composition	density (measured) [g/cm³]
H2O (ice, given as specific gravity)	0.91
InAs (F-43m, zinc blende, 300 K)	5.6678
EuSe (cubic)	6.45
FeS2 (Pnnm, marcasite)	4.9
SnO2 (cassiterite, specific gravity)	6.9
NH4MgPO4(H2O)6 (struvite, calculated crystallographic density)	1.706
Pd (initial density of shock-wave sample)	11.95
TiBr4 (β, cubic, 298 K)	3.37
Ba(Sc0.5Os0.5)O3 (perovskite-type)	7.426
Te (amorphous, given as specific gravity)	6.015
Ir	22.59
Na0.5Pb1.75GeS4 (cubic, calculated from X-ray cell)	5.43
Al2O3 (commercial alumina fibre, 20 um diameter)	3.95
B (β-rhombohedral, 99.5% purity, 298 K)	2.35
Cs2SnP2Se6 (monoclinic, calculated from X-ray cell, 100 K)	4.277
Pb8O2Zn(OH)6(S2O3)4(H2O)2 (hydroredmondite, monoclinic, calculated from X-ray cell)	5.124
CaV6O16(H2O)9 (metahewettite, given as specific gravity)	2.51
Ge2Sb2Te5 (film, metastable cubic, annealed crystalline)	6.13
GdB4	6.444
Mg1.8Fe0.2SiO4 (Pnma, olivine, 1500 K)	3.212
CaS2O3(H2O)6 (triclinic)	1.87
Cu5FeS4 (low-bornite, tetragonal, natural specimen, 298 K)	5.091
PdCl2 (Pnnm, orthorhombic)	4
KAl3Si3O10(OH)2 (muscovite, monoclinic)	2.8